Reported measurements

composition & method & elastic constant C15 [GPa] \\
\hline
Na0.396K0.005Mg0.537Ca0.550Fe0.072Cr0.022Ti0.007Mn0.001Al0.433Si1.971O6 (omphacite, hydrous, ~710 ppm water, 298 K) & experiment & 8 \\